Measured properties

Experiment gives ZnO (P63mc, wurtzite, A1, 298 K) a zone-centre TO phonon of 382 cm⁻¹.

Experiments find that LiH (6Li isotope) has a zone-centre TO phonon of 590 cm⁻¹.

Experiments find that CdTe (F-43m, zincblende) has a zone-centre TO phonon of 141 cm⁻¹.

Experiments find that ZnO (A1, along c) has a zone-centre TO phonon of 377 cm⁻¹.

Experiments find that C (diamond, table mostly at 300 K) has a zone-centre TO phonon of 1330 cm⁻¹.

Experiment gives C (Fd-3m, diamond, triply degenerate zone-centre optical mode, 298 K) a zone-centre TO phonon of 1332 cm⁻¹.

Experiment gives CdS (P63mc, wurtzite, A1) a zone-centre TO phonon of 241 cm⁻¹.

Experiment gives ZnS (F-43m, zincblende, 298 K) a zone-centre TO phonon of 276 cm⁻¹.

Experiments find that Si (diamond, k = 0) has a zone-centre TO phonon of 518 cm⁻¹.

Experiment gives AlAs (cubic, 298 K) a zone-centre TO phonon of 361.7 cm⁻¹.

Experiments find that LiH (natural Li) has a zone-centre TO phonon of 592 cm⁻¹.

Experiments find that C (Fd-3m, film, diamond, B-doped polycrystalline CVD film) has a zone-centre TO phonon of 1332 cm⁻¹.